| formula | elastic constant C12 [GPa], lab-measured |
|---|---|
| C (Fd-3m, diamond) | 125.2 |
| Pb (Fm-3m, fcc) | 41 |
| InSb (F-43m, ZnS type, adiabatic) | 36.7 |
| Na0.91Ca0.09Al1.09Si2.91O8 (plagioclase) | 36.3 |
| PbMg0.24Nb0.48Ti0.28O3 (PMN-28%PT, orthorhombic-type constants, constant electric field) | 84.8 |
| RbI (295 K) | 3.7 |
| KF (140 K) | 15.8 |
| KI (adiabatic) | 4.3 |
| TlBr (300 K) | 14.98 |
| CaO (100 K) | 64 |
| Pd (extrapolated to 0 K from 4.2-300 K data, 0 K) | 176.1 |
| Fe3O4 (magnetite, 298 K) | 106 |
| RbBr (140 K) | 4.44 |
| InSb (F-43m, zincblende) | 36.45 |
| Al2O3 | 168.4 |
| NbO2 (low-temperature phase (distorted rutile), low temperature) | 93 |